Measurements on AgBr (at 600 nm, face centered cubic) yield a refractive index of 2.2.
Measurements on Si (diamond) yield a refractive index of 3.4.
By experiment, one obtains for Sb2S3 (film, at 1000 nm) a refractive index of 3.
Measurements on KCl (rounded value) yield a refractive index of 1.5.
By experiment, one obtains for Al6Si2O13 (Pbam, at 589 nm, mullite, free of Fe2O3 and TiO2, least principal value) a refractive index of 1.6.
Measurements on CdS (P63mc, at 550 nm, hexagonal (greenockite), along c) yield a refractive index of 2.6.
By experiment, one obtains for TeO2 (at 1000 nm, in the basal plane) a refractive index of 2.2.
By experiment, one obtains for BN (at 500 nm, hexagonal, along c, 300 K) a refractive index of 1.7.
Measurements on InAs (at 600 nm) yield a refractive index of 4.2.
Measurements on MgAl2(SO4)4(H2O)22 (at 589 nm, pickeringite, greatest principal value) yield a refractive index of 1.5.
Measurements on Mn5(SiO4)2(OH)2 (at 589 nm, alleghanyite, middle principal value) yield a refractive index of 1.8.
Measurements on PbBr2 (at 589 nm, greatest principal value) yield a refractive index of 2.6.
By experiment, one obtains for MgF2 (at 589 nm, least principal value) a refractive index of 1.4.
By experiment, one obtains for C (Fd-3m, diamond, average for white light, 273 K) a refractive index of 2.4.
Measurements on GdF3 (film, at 400 nm) yield a refractive index of 1.6.
Measurements on CaAl2Si3O10(H2O)3 (at 589 nm, scolecite) yield a refractive index of 1.5.
By experiment, one obtains for BaPt(CN)4(H2O)4 (at 589.6 nm, monoclinic, yellow) a refractive index of 1.7.
Measurements on SiO2 (amorphous, at 800 nm, fused quartz) yield a refractive index of 1.5.
By experiment, one obtains for LiNbO3 (R3c, at 633 nm, along c) a refractive index of 2.2.
Measurements on NaVO3(H2O)2 (P21/c, at 589 nm, munirite, least principal value) yield a refractive index of 1.7.
Measurements on FeTeO3(OH)(H2O) (P21/c, at 589 nm, sonoraite, least principal value) yield a refractive index of 2.
Measurements on MnO(OH) (P21/c, at 589 nm, manganite, least principal value) yield a refractive index of 2.2.
By experiment, one obtains for Rb2Fe(SO4)2(H2O)6 (at 589 nm, least principal value) a refractive index of 1.5.
Measurements on Lu2SiO5 (Ce-doped scintillator) yield a refractive index of 1.8.
By experiment, one obtains for (NH4)2MgH2(PO4)2(H2O)4 (Pbca, at 589 nm, schertelite, greatest principal value) a refractive index of 1.5.
By experiment, one obtains for LiNbO3 (at 435.84 nm, grown from congruent melt, Li/Nb = 0.946, along c, 293 K) a refractive index of 2.3.
By experiment, one obtains for Na16(Si4O6(OH)5)2(Si8O15(OH)6)(OH)10(H2O)28 (C2, at 589 nm, revdite, natural, Khibiny, greatest principal value) a refractive index of 1.5.
Measurements on Sr10(PO4)6CO3 (at 589 nm, along c) yield a refractive index of 1.6.
By experiment, one obtains for AlN (typical of several measurements) a refractive index of 2.1.
By experiment, one obtains for Na2HAsO4(H2O)12 (at 589 nm, least principal value) a refractive index of 1.4.
Measurements on Cs2Mn(SO4)2(H2O)6 (at 656 nm, middle principal value) yield a refractive index of 1.5.
Measurements on KNa22(SO4)9(CO3)2Cl (at 589 nm, hanksite, along c) yield a refractive index of 1.5.